SiC | measured | refractive index 2.63
Ca3Fe2(SiO4)3 (Ia-3d, at 589 nm, andradite garnet, natural mineral) | measured | refractive index 1.88
Mg2UO2(CO3)3(H2O)18 (at 589 nm, bayleyite, least principal value) | measured | refractive index 1.455
Si (at 10000 nm, low resistivity p- or n-type) | measured | refractive index 3.4177
Hg2ClO (at 671 nm, terlinguaite, greatest principal value) | measured | refractive index 2.66
CaMgSi2O6 (at 589 nm, diopside, single listed value) | measured | refractive index 1.68
CeO2 (film, at 550 nm, evaporated, tungsten boat) | measured | refractive index 2.2
CaZrSi2O7 (C2, at 589 nm, gittinsite, least principal value) | measured | refractive index 1.72
Si (film, at 1064 nm, sputtered layer) | measured | refractive index 3.597
K6Nd4(SO4)9(H2O)8 (C2/c, at 591 nm, monoclinic, greatest principal value, 298 K) | measured | refractive index 1.569
Zn2PO4OH (at 589 nm, greatest principal value) | measured | refractive index 1.713
Os (at 1550 nm) | measured | refractive index 2
C (Fd-3m, at 578 nm, diamond, type IIa, 300 K) | measured | refractive index 2.4186
Cd2MgCl6(H2O)12 (yellow light, middle principal value) | measured | refractive index 1.5331
ZnS (at 4300 nm, Kodak Irtran 2) | measured | refractive index 2.249
Ca10(PO4)6CO3 (at 589 nm, podolite) | measured | refractive index 1.63
PbTe (at 632.8 nm) | measured | refractive index 6.352
MnSiO3 (P-1, at 589 nm, rhodonite, natural mineral, some Ca substituting for Mn, least principal value) | measured | refractive index 1.717
AgGaS2 (I-42d, at 5300 nm, chalcopyrite, in the basal plane) | measured | refractive index 2.395
InP (mean over infrared transmission region) | measured | refractive index 3.3
LaBGeO5 (at 1152.4 nm, undoped, in the basal plane, 296 K) | measured | refractive index 1.8012
(PbCO3)2Pb(OH)2 (at 589 nm, in the basal plane) | measured | refractive index 2.09
Zn3(PO4)2(H2O)4 (Pnma, at 589 nm, hopeite, greatest principal value) | measured | refractive index 1.598
CeO2 (film, at 632.8 nm) | measured | refractive index 2.33
Au (film, at 580 nm, very thin film, about 12.6 nm thick) | measured | refractive index 0.49
Al2O3 (at 4000 nm, sapphire, along c, 295 K) | measured | refractive index 1.668
NH4Ce(SO4)2 (at 589 nm, prepared at 150 C in concentrated H2SO4, middle principal value) | measured | refractive index 1.637
KBr (at 589 nm) | measured | refractive index 1.5581
NaBF4 (Cmcm, at 589 nm, orthorhombic, greatest principal value) | measured | refractive index 1.3068
BaZrSi3O9(H2O)3 (at 589 nm, komkovite, along c) | measured | refractive index 1.644
Al2Si4O10(OH)2 (at 589 nm, pyrophyllite, mean index) | measured | refractive index 1.58
Ca(BF4)2 (at 589 nm, middle principal value) | measured | refractive index 1.36